Measured properties

composition, source, reflectance [%]
"Cu3FeS4 (at 640 nm, idaite, R2, polarised)", lab-measured, 32.2
"Bi7Te3 (R-3m, at 580 nm, hedleyite, R1 of anisotropic polished section, natural mineral)", lab-measured, 66.6